composition	heat capacity (experimental) [J/(mol K)]
Cu (fcc, 293 K)	24
As2S3 (amorphous, 300 K)	120
Si (at 273 or 293 K)	21
P (listed as constant-volume value, 298 K)	24
V (298.15 K)	25
S	22
As (293 K)	23
CaMg(CO3)2 (dolomite, 293 K)	162